Researchers measured As (from liquid-helium-range heat capacity, calorimetric) and found that its Debye temperature is 282 K.
Researchers measured Ti2O3 (calorimetric, 3 to 15 K) and found that its Debye temperature is 672 K.
Researchers measured Cs (from Bloch-Grüneisen function, resistivity) and found that its Debye temperature is 45 K.
When Be is measured, the Debye temperature is 1480 K.
When Te (from data near half the Debye temperature, calorimetric) is measured, the Debye temperature is 130 K.
When Nb0.7Ta0.3 is measured, the Debye temperature is 259 K.
Researchers measured K (effective value at T near half the Debye temperature, calorimetric) and found that its Debye temperature is 100 K.
When Cd (from specific heat at moderately high temperatures, calorimetric) is measured, the Debye temperature is 164 K.
When U (from data near half the Debye temperature, calorimetric) is measured, the Debye temperature is 207 K.
Researchers measured Cu (best fit to heat capacity curve, calorimetric) and found that its Debye temperature is 315 K.
When Zn (fitted from about one third of Debye temperature up to it, resistivity) is measured, the Debye temperature is 175 K.
Researchers measured Au (room temperature fit, calorimetric, 298 K) and found that its Debye temperature is 170 K.